RhBi2 has a band gap of 0 eV. It is a metal.

For Bi4O5I2, the band gap is 2.18 eV.